RhP2 (FeAsS type) | experimental | monoclinic angle β 112.92 °
Ag2In2GeS6 | experimental | monoclinic angle β 109.51 °
Mn1.5Fe0.5PO4(OH) (triploidite) | experimental | monoclinic angle β 108.23 °
Mo(PO3)3 (C form) | experimental | monoclinic angle β 97.6 °
Fe3(AsO4)2(H2O)8 (parasymplesite) | experimental | monoclinic angle β 103.8 °
Sr2CaWO6 (powder, perovskite) | experimental | monoclinic angle β 90.15 °
NaVO3 (monoclinic) | experimental | monoclinic angle β 108.8 °
Os4Al13 (mC34) | experimental | monoclinic angle β 115.15 °
Gd3(BO3)2F3 (powder) | experimental | monoclinic angle β 97.2 °
Na3H(SO4)2 | experimental | monoclinic angle β 108.8 °
Sb4F16 | experimental | monoclinic angle β 107.1 °
DyCl3 (monoclinic, rounded value given for the whole DyCl3-LuCl3 series) | experimental | monoclinic angle β 111 °
Tl4UO2(CO3)3 | experimental | monoclinic angle β 94.95 °
K2Fe8Si6O20(OH)4 (three-layered monoclinic mica, synthetic aluminium-free biotite) | experimental | monoclinic angle β 90 °
CdHfO3 (pseudo-monoclinic perovskite, pseudo-monoclinic perovskite subcell) | experimental | monoclinic angle β 91.6 °
Na3In(PO4)2 (α (low-temperature, monoclinic)) | experimental | monoclinic angle β 143.36 °
LaVO4 | experimental | monoclinic angle β 104.91 °
NaKCu3O(SO4)3 (euchlorine) | experimental | monoclinic angle β 113.7 °
Pb7Sb8S19 (heteromorphite, monoclinic) | experimental | monoclinic angle β 90.83 °
LiAlSi2O6 (spodumene, 298 K) | experimental | monoclinic angle β 110.1 °
MnO2 (γ) | experimental | monoclinic angle β 90.5 °
CaFeSi2O6 (hedenbergite (clinopyroxene)) | experimental | monoclinic angle β 104.7 °
Ag3Pb2Sb3S8 (diaphorite, monoclinic, alternative axis setting) | experimental | monoclinic angle β 116.67 °
NaCa2Mg5(AlSi7O22)F2 (fluor-edenite, tremolite type) | experimental | monoclinic angle β 104.83 °